Experiments find that Al has a transverse speed of sound of 2.99 km/s.